Values from experiment

## K2Zn(SO4)2
Experimental results
melting point: 470 °C

## NaAlSiO4 (carnegieite, cubic)
Experimental results
melting point: 1530 °C

## CrBr2
Experimental results
melting point: 840 °C

## LiHg
Experimental results
melting point: 600 °C

## Eu3SiO5 (incongruent, approximate)
Experimental results
melting point: 1800 °C

## B (polycrystal, approximate, pyrometer uncalibrated, no window correction)
Experimental results
melting point: 2100 °C

## MnO
Experimental results
melting point: 1790 °C

## CuInP2Se6 (incongruent)
Experimental results
melting point: 642 °C

## Th2Nb2O9 (β)
Experimental results
melting point: 1340 °C

## Mg2Al4Si5O18 (cordierite)
Experimental results
melting point: 1470 °C

## KAlSi3O8 (incongruent, to KAlSi2O6 and SiO2-rich melt)
Experimental results
melting point: 1150 °C

## LaCu6 (congruent)
Experimental results
melting point: 913 °C

## K2Th(MoO4)3 (C2/c, monoclinically distorted scheelite, incongruent (peritectic) according to another study)
Experimental results
melting point: 780 °C

## Al2O3 (ceramic, hcp, 99.9% pure)
Experimental results
melting point: 2030 °C

## NaCl (approximate)
Experimental results
melting point: 801 °C

## CaMoO4
Experimental results
melting point: 1430 °C

## PbI2
Experimental results
melting point: 403 °C

## CdDy2Te4 (incongruent (peritectic))
Experimental results
melting point: 1000 °C

## LiNbO3
Experimental results
melting point: 1240 °C

## InSb (zinc blende)
Experimental results
melting point: 523 °C

## KLi2(OH)3 (incongruent)
Experimental results
melting point: 315 °C

## ReB
Experimental results
melting point: 2100 °C

## SrSO4 (celestite)
Experimental results
melting point: 1600 °C

## Si
Experimental results
melting point: 1420 °C

## Zn4Sb3 (γ)
Experimental results
melting point: 566 °C

## CdBr2
Experimental results
melting point: 568 °C

## PbI2 (hexagonal)
Experimental results
melting point: 402 °C

## K3PrCl6 (β)
Experimental results
melting point: 658 °C

## SrBaTi2O6
Experimental results
melting point: 1700 °C

## Ru
Experimental results
melting point: 2330 °C

## Ni3Ba2F10 (incongruent)
Experimental results
melting point: 977 °C

## Rh
Experimental results
melting point: 1950 °C